Measured properties

Measurements on NaCl yield a heat of fusion of 6.9 kcal/mol.

Measurements on K2SO4 yield a heat of fusion of 9.1 kcal/mol.

By experiment, one obtains for SnBr4 a heat of fusion of 2.8 kcal/mol.

By experiment, one obtains for Pb (Fm-3m, fcc) a heat of fusion of 1.2 kcal/mol.

By experiment, one obtains for LiNO3 a heat of fusion of 6.1 kcal/mol.

Measurements on Zn yield a heat of fusion of 1.8 kcal/mol.

By experiment, one obtains for ClF3O (solid) a heat of fusion of 2 kcal/mol.

By experiment, one obtains for BrCl (solid) a heat of fusion of 2.4 kcal/mol.

Measurements on Fe3O4 (β) yield a heat of fusion of 33 kcal/mol.

Measurements on YF3 (hexagonal) yield a heat of fusion of 6.7 kcal/mol.

By experiment, one obtains for Pr a heat of fusion of 1.6 kcal/mol.

By experiment, one obtains for Cs (bcc) a heat of fusion of 0.51 kcal/mol.